Mg2SiO4 (β (β-spinel)) was studied experimentally, and its shear modulus equals 114 GPa. Ag (Hill average from single-crystal moduli, 298 K) was studied experimentally, and its shear modulus equals 29.2 GPa. Fe (Im-3m, α, isotropic average, 298 K) was studied experimentally, and its shear modulus equals 81.5 GPa. As measured, CaWO4 (scheelite, isotropic average, 298 K) is found to have a shear modulus of 37.4 GPa. As measured, SiO2 (polycrystal, trigonal, isotropic average from single-crystal data, 293 K) is found to have a shear modulus of 44 GPa. Al (along [100]) was studied experimentally, and its shear modulus equals 28.45 GPa. CdS (polycrystal, hexagonal, isotropic average from single-crystal data, 293 K) was studied experimentally, and its shear modulus equals 15 GPa. MgO (Fm-3m, periclase, Hill average from single-crystal moduli, 298 K) was studied experimentally, and its shear modulus equals 130.3 GPa. As measured, Pb5(SiO4)(VO4)2 (hexagonal, Hill average from measured single-crystal stiffnesses, 298 K) is found to have a shear modulus of 23.4 GPa. Rh (face-centered cubic) was studied experimentally, and its shear modulus equals 147 GPa. As measured, W (bcc, same maximum and minimum over directions) is found to have a shear modulus of 151.4 GPa. As measured, CdTe (polycrystal) is found to have a shear modulus of 13.9 GPa. BeO (ceramic) was studied experimentally, and its shear modulus equals 157 GPa. SmAlO3 (perovskite, isotropic aggregate) was studied experimentally, and its shear modulus equals 123 GPa. MgSiO3 (enstatite, Voigt-Reuss-Hill average, 298 K) was studied experimentally, and its shear modulus equals 75.4 GPa. Cu (polycrystal, commercial grade, fine-grained rod) was studied experimentally, and its shear modulus equals 45.6 GPa.